Reported measurements

[experimental] Al (at 632.8 nm): refractive index = 1.6